- GdAuSn: magnetic order (experimental) antiferromagnetic
- Au2MnIn (Fm-3m, L2_1): magnetic order (experimental) antiferromagnetic
- Sm2Ti2O7 (Fd-3m, pyrochlore, Ising): magnetic order (experimental) antiferromagnetic
- CeIn3 (AuCu3 type): magnetic order (experimental) antiferromagnetic
- CuInVO5 (P21/c, powder): magnetic order (experimental) antiferromagnetic
- MnTe2: magnetic order (experimental) antiferromagnetic
- Eu (Im-3m, bcc, helicoidal): magnetic order (experimental) antiferromagnetic
- HgCr2O4 (spinel): magnetic order (experimental) antiferromagnetic
- Tb0.5Eu0.5MnO3 (Pnma, ceramic, orthorhombic perovskite, incommensurate below 50 K, canted-like below 25 K): magnetic order (experimental) antiferromagnetic
- CrF2 (distorted rutile): magnetic order (experimental) antiferromagnetic
- CrTe2 (P-3m1, 1T): magnetic order (experimental) ferromagnetic
- Fe3C (orthorhombic): magnetic order (experimental) ferromagnetic
- SmFeAsO (polycrystal, Fe sublattice): magnetic order (experimental) antiferromagnetic
- NiCl2 (hexagonal): magnetic order (experimental) antiferromagnetic
- Fe5GeTe2: magnetic order (experimental) ferromagnetic
- CrCl3 (metamagnet, ferromagnetic in fields of a few kOe): magnetic order (experimental) antiferromagnetic
- LaCo13 (amorphous): magnetic order (experimental) ferromagnetic
- TiCl2 (P-3m1, CdI2 type): magnetic order (experimental) antiferromagnetic
- FeO(OH) (lepidocrocite (gamma)): magnetic order (experimental) antiferromagnetic
- SrMnO3 (cubic perovskite): magnetic order (experimental) antiferromagnetic
- SrFe2As2 (stripe type): magnetic order (experimental) antiferromagnetic
- NiFe (P4/mmm, CuAu type, ordered, ordered crystallites from neutron irradiation in a field): magnetic order (experimental) ferromagnetic
- NiMn (tetragonal): magnetic order (experimental) antiferromagnetic
- LaCeFe14B: magnetic order (experimental) ferromagnetic
- Ni0.5Pd0.5 (fcc, disordered alloy): magnetic order (experimental) ferromagnetic
- NiMn (atomically ordered): magnetic order (experimental) antiferromagnetic
- NpOs2 (Laves phase): magnetic order (experimental) ferromagnetic
- Tb0.95Y0.05Co3B2 (canted): magnetic order (experimental) ferrimagnetic
- Ni3Fe (cubic, Fe at corners and Ni at face centres): magnetic order (experimental) ferromagnetic
- CuCl2 (monoclinic): magnetic order (experimental) antiferromagnetic
- CrOCl: magnetic order (experimental) antiferromagnetic
- Au3Mn (atomically ordered state): magnetic order (experimental) antiferromagnetic